{"formula": "Sb2Te3 (film, 7.7e+19 carriers per cm³, p-type, stoichiometric polycrystalline thin film, 298 K)", "source": "experimental", "Seebeck coefficient [μV/K]": 90}
{"formula": "MoSi2", "source": "experimental", "Seebeck coefficient [μV/K]": -3}
{"formula": "CdIn2Se4 (n-type, samples with 7.9e18 to 1.51e19 electrons per cm3, 300 K)", "source": "experimental", "Seebeck coefficient [μV/K]": -100}
{"formula": "Mn (200 K)", "source": "experimental", "Seebeck coefficient [μV/K]": -8.5}
{"formula": "Be (298 K)", "source": "experimental", "Seebeck coefficient [μV/K]": 1.5}
{"formula": "Ni3Al (1000 K)", "source": "experimental", "Seebeck coefficient [μV/K]": -6.3}
{"formula": "Cr (150 K)", "source": "experimental", "Seebeck coefficient [μV/K]": 7}
{"formula": "V (500 K)", "source": "experimental", "Seebeck coefficient [μV/K]": 1.1}
{"formula": "Cu2S (3.3e+18 carriers per cm³, p-type, undoped, 300 K)", "source": "experimental", "Seebeck coefficient [μV/K]": 327}
{"formula": "Lu (100 K)", "source": "experimental", "Seebeck coefficient [μV/K]": -6.9}
{"formula": "Ag (Fm-3m, fcc, 273 K)", "source": "experimental", "Seebeck coefficient [μV/K]": 1.3}
{"formula": "Sc (P63/mmc, α (hcp), relatively pure sample, 298 K)", "source": "experimental", "Seebeck coefficient [μV/K]": -9.8}
{"formula": "CoSi", "source": "experimental", "Seebeck coefficient [μV/K]": -90}
{"formula": "Pt (900 K)", "source": "experimental", "Seebeck coefficient [μV/K]": -16}
{"formula": "Eu0.1Co4Sb12 (4.9e+20 carriers per cm³, skutterudite, nominal composition, measured void occupancy 7.9%)", "source": "experimental", "Seebeck coefficient [μV/K]": -116}
{"formula": "Co2Si", "source": "experimental", "Seebeck coefficient [μV/K]": -8}